Values from experiment

By experiment, one obtains for Mn0.4Co0.6Fe2O4 (along [100], 298 K) a saturation magnetostriction of -200 10⁻⁶.

Measurements on Fe81Al19 (Im-3m, polycrystal, A2, as-cast, 298 K) yield a saturation magnetostriction of 27 10⁻⁶.

Measurements on Co77Ni13Fe9B1 (film, fcc, electroless-deposited) yield a saturation magnetostriction of 2 10⁻⁶.

By experiment, one obtains for CoFe2O4 (ceramic, sintered, annealed without magnetic field) a saturation magnetostriction of -194 10⁻⁶.

Measurements on Fe72.45Ga27.4Tb0.15 (polycrystal, D0_3, as-cast, measured parallel to field, 298 K) yield a saturation magnetostriction of 186 10⁻⁶.

By experiment, one obtains for NiFe2O4 (spinel, 298 K) a saturation magnetostriction of -26 10⁻⁶.

By experiment, one obtains for Y3Fe5O12 (Ia-3d, garnet, along [100], 298 K) a saturation magnetostriction of -1.4 10⁻⁶.

Measurements on Fe2.44Ti0.56O4 (titanomagnetite, along [111], 290 K) yield a saturation magnetostriction of 92 10⁻⁶.

By experiment, one obtains for Fe81Ga19 (film, on glass, (110) textured) a saturation magnetostriction of 43 10⁻⁶.

By experiment, one obtains for MgFe2O4 (polycrystal, non-oriented polycrystal, 298 K) a saturation magnetostriction of -6 10⁻⁶.

By experiment, one obtains for Fe83Ga17 (polycrystal, <001>-textured rod, along rod axis, annealed and furnace cooled, no prestress) a saturation magnetostriction of 217 10⁻⁶.

By experiment, one obtains for Ni65Pd16Fe19 (polycrystal, 90 K) a saturation magnetostriction of 0.7 10⁻⁶.

Measurements on Tb3Fe5O12 (Ia-3d, garnet, in a field of 2000 kA/m, along [111], 4.2 K) yield a saturation magnetostriction of 2420 10⁻⁶.

Measurements on Y3Fe4.81Al0.19O12 (garnet, along [111], 300 K) yield a saturation magnetostriction of -3.45 10⁻⁶.

By experiment, one obtains for MgFe2O4 (typical value) a saturation magnetostriction of -6 10⁻⁶.

Measurements on Y3Fe5O12 (Ia-3d, garnet, along [100], 196 K) yield a saturation magnetostriction of -1.1 10⁻⁶.